- U3Si2 (P4/mbm, β, D5a): linear thermal expansion coefficient (experimental) 14.8 10⁻⁶/K
- ZnS (400 K): linear thermal expansion coefficient (experimental) 7.4 10⁻⁶/K